Values from experiment

compound & method & heat of fusion [kJ/mol] \\
\hline
TeO2 & experiment & 28.9 \\
AuZn & experiment & 24.22 \\